Reported measurements

MoS2 (298 K) | measured | formation enthalpy -60.4 kcal/mol
CeAs (Fm-3m, NaCl structure) | measured | formation enthalpy -68.9 kcal/mol
NiSO4(H2O)6 (298 K) | measured | formation enthalpy -641.21 kcal/mol
MgO (periclase, macrocrystal, 298.15 K) | measured | formation enthalpy -143.81 kcal/mol
CsF (Fm-3m, NaCl structure, 298 K) | measured | formation enthalpy -130.3 kcal/mol
Fe3O4 (α, 298 K) | measured | formation enthalpy -267.9 kcal/mol
ZnSiO3 (298 K) | measured | formation enthalpy -294.6 kcal/mol
AlN (298 K) | measured | formation enthalpy -76.5 kcal/mol
FeP (298 K) | measured | formation enthalpy -33 kcal/mol
PdAl (298 K) | measured | formation enthalpy -39 kcal/mol
HgO (yellow form) | measured | formation enthalpy -21.62 kcal/mol
MoO2 (tetragonal, TiO2 type, 298 K) | measured | formation enthalpy -130 kcal/mol
Mn(NH3)2I2 (298 K) | measured | formation enthalpy -124.7 kcal/mol
Sb2O3 (I, orthorhombic, 298 K) | measured | formation enthalpy -165.4 kcal/mol